[lab-measured] Si (at STP): density = 2330 kg/m³